Researchers measured In (bulk) and found that its superconducting temperature is 3.4 K.

Researchers measured NiV3 (Pm-3n, Cr3Si type) and found that its superconducting temperature is 0.78 K.

Researchers measured TlMo6S8 (hR15) and found that its superconducting temperature is 8.7 K.

Researchers measured ErBa2Cu3O7 (Er-123, highest reported, optimized doping, nominal oxygen content) and found that its superconducting temperature is 92 K.

When CuZr2 is measured, the superconducting temperature is 1 K.

Researchers measured ZrRuP (hexagonal Fe2P type) and found that its superconducting temperature is 13 K.

When Mg2In is measured, the superconducting temperature is 3.2 K.

When K2FeC60 (powder, fcc, nominal composition, from Fe2+ chloride) is measured, the superconducting temperature is 16.5 K.